{"formula": "LuMo6S8", "source": "experimental", "superconducting temperature [K]": 2.1}
{"formula": "Zr3Rh (amorphous, liquid quenched)", "source": "experimental", "superconducting temperature [K]": 4.4}
{"formula": "Nb3SiSnV3", "source": "experimental", "superconducting temperature [K]": 4}
{"formula": "YBa2Cu3O6.65", "source": "experimental", "superconducting temperature [K]": 60}
{"formula": "Cd (hexagonal)", "source": "experimental", "superconducting temperature [K]": 0.54}
{"formula": "Hg (solid, isotopic mass 199.55)", "source": "experimental", "superconducting temperature [K]": 4.18}
{"formula": "NbC0.3N0.7 (approximate)", "source": "experimental", "superconducting temperature [K]": 18}
{"formula": "Tl0.5Pb0.5Sr2Ca2Cu3O9", "source": "experimental", "superconducting temperature [K]": 122}
{"formula": "Y0.5Gd0.5Ba2Cu3O7", "source": "experimental", "superconducting temperature [K]": 89}
{"formula": "La2O2Bi3Ag0.6In0.4S6 (polycrystal, zero resistivity, nominal composition)", "source": "experimental", "superconducting temperature [K]": 0.4}
{"formula": "LaPd0.85Bi2", "source": "experimental", "superconducting temperature [K]": 2.1}
{"formula": "Mo0.118Re0.118Ru0.47Rh0.118Ti0.176 (P63/mmc, hcp)", "source": "experimental", "superconducting temperature [K]": 2.5}